Values from experiment

formula	isomer shift (experimental) [mm/s]
SbBr3 (powder, relative to SnO2 source, for Sb, 78 K)	-13.9
Fe2O3 (R-3c, powder, hematite, relative to alpha-Fe at room temperature; natural hematite in red ochre, fraction below Morin transition, for Fe, 80 K)	0.5
Fe2O3 (powder, hematite, relative to alpha-Fe; formed by heating ferrihydrite to 673 K, for Fe)	0.38
BaFeO4 (relative to 57Co in Pt source, for Fe, 298 K)	-1.213